Laboratory data

BeO (ceramic, approximate, technical ceramic) | experimental | melting point 2500 °C